Fe0.295V0.705 (cooled from 725 K, B2 short-range ordered) by measurement -> Curie temperature 2 K
Sn0.95Fe0.05O2 (film, dilute doped oxide, ferromagnetism possibly from impurity phases) by measurement -> Curie temperature 610 K
Nd1.1Fe4B4 by measurement -> Curie temperature 13 K
Y0.3Ca2.7Fe3.65V1.35O12 by measurement -> Curie temperature 494 K
Dy (approximate; first-order transition from helical antiferromagnet to ferromagnet, zero field) by measurement -> Curie temperature 90 K
Ba2FeMoO6 (Fm-3m) by measurement -> Curie temperature 345 K
Ca3Fe2WO9 (P21/c, perovskite, weak ferromagnet) by measurement -> Curie temperature 340 K
Co (γ (fcc)) by measurement -> Curie temperature 1394 K
Ga0.92Mn0.08As (film, approximate, 15 nm epitaxial layer on GaAs(001), annealed at 280 C) by measurement -> Curie temperature 80 K
SrFe12O19 (P63/mmc, M-type hexaferrite) by measurement -> Curie temperature 731 K
Sr1.85Sm0.15FeMoO6 (I4/m, polycrystal, tetragonal double perovskite) by measurement -> Curie temperature 425 K
Mn1.75Mg0.25SnO4 (Fd-3m, spinel, average Mn valence 2.14) by measurement -> Curie temperature 53 K
La0.6Sr0.4MnO3 (ceramic, approximate, oxygen content near 3) by measurement -> Curie temperature 360 K
Zn0.5Li0.5Fe2O3.5F0.5 (approximate) by measurement -> Curie temperature 593 K
CuCr2Te4 (Fd-3m, spinel, approximate) by measurement -> Curie temperature 350 K
BaFe12O19 by measurement -> Curie temperature 718 K
Mn5Ge3 (P63/mcm, polycrystal, D8_8 type, approximate, in 1 kOe field) by measurement -> Curie temperature 296 K
Nd0.85Sr0.15MnO3 by measurement -> Curie temperature 130 K
CrNiP by measurement -> Curie temperature 140 K
Fe2F5(H2O)2 (inverse weberite) by measurement -> Curie temperature 48 K
Fe79B16Si5 (amorphous) by measurement -> Curie temperature 678 K
Tb3Fe5O12 (garnet) by measurement -> Curie temperature 560 K
Ce0.97Co0.03O2 (film, dilute doped film, impurity phases not excluded) by measurement -> Curie temperature 725 K
Y3Fe5O12 by measurement -> Curie temperature 562.7 K